Measured properties

As measured, Eu2O3 (5p, for Eu) is found to have a core-level binding energy of 22 eV. Se (2p3/2, for Se) was studied experimentally, and its core-level binding energy equals 1436 eV. CaSO4 (2p, for Ca) was studied experimentally, and its core-level binding energy equals 348 eV. As measured, Ni (2p3/2, relative to Fermi level, for Ni) is found to have a core-level binding energy of 852.7 eV. ZnO (3d, for Zn) was studied experimentally, and its core-level binding energy equals 10.7 eV. As measured, Sb (3d3/2, for Sb) is found to have a core-level binding energy of 537.7 eV. Mg(OH)2 (film, 1s, surface layer on Mg alloy, for O) was studied experimentally, and its core-level binding energy equals 532.6 eV. Mn3N2 (I4/mmm, polycrystal, Mn 2p1/2, for Mn) was studied experimentally, and its core-level binding energy equals 652.23 eV. As measured, Li2CO3 (O 1s, broad peak mainly Li2CO3, in surface layer on cycled TiSnSb electrode, C 1s at 285.0 eV, for O) is found to have a core-level binding energy of 531.9 eV. Cu (2p3/2, C 1s at 284.8 eV, deconvoluted peak on dealloyed brass surface, for Cu) was studied experimentally, and its core-level binding energy equals 932.6 eV. As measured, Cu (3p3/2, median of many spectrometers, for Cu) is found to have a core-level binding energy of 75.1 eV. Cd (3p3/2, for Cd) was studied experimentally, and its core-level binding energy equals 618 eV. As measured, NaSnF3 (Sn 3d5/2, for Sn) is found to have a core-level binding energy of 487.4 eV. Ho (4d, spin-orbit pair not separated, for Ho) was studied experimentally, and its core-level binding energy equals 160 eV. As measured, Na2SO3 (2p, for S) is found to have a core-level binding energy of 166.7 eV. Rh (4p, unresolved doublet, for Rh) was studied experimentally, and its core-level binding energy equals 48.3 eV. Ir (4p3/2, for Ir) was studied experimentally, and its core-level binding energy equals 495.8 eV. As measured, ZnS (2p3/2, for Zn) is found to have a core-level binding energy of 1021.2 eV. As measured, Ag2Cu2O3 (film, 3d3/2, sputtered at -60 V bias, for Ag) is found to have a core-level binding energy of 373.7 eV. As measured, Cu2ZnSnS4 (4d5/2, for Sn) is found to have a core-level binding energy of 25.41 eV. As measured, LiNi0.78Co0.1Mn0.1Cr0.02O2 (2p3/2, fitted Ni2+ component, C 1s = 284.6 eV, for Ni) is found to have a core-level binding energy of 854.7 eV. As measured, C3N4 (powder, graphitic, N 1s, sp2 N in C-N=C, nanosheet powder, adventitious C 1s at 284.8 eV, for N) is found to have a core-level binding energy of 398.1 eV. As measured, In2O3 (film, 3d5/2, for In) is found to have a core-level binding energy of 444.63 eV. As measured, Si (film, 2p, vapour deposited, for Si) is found to have a core-level binding energy of 99.7 eV.